Values from experiment

## Lu (298 K)
Experimental results
heat capacity: 6.413 cal/(mol K)